By experiment, one obtains for Al2O3 (ceramic, at 1 MHz, 99+% Al2O3 ceramic, 298 K) a static permittivity of 10.